| composition | refractive index, lab-measured |
|---|---|
| Au (at 775 nm) | 0.232 |
| SiO2 (at 434 nm, α-quartz, in the basal plane) | 1.554 |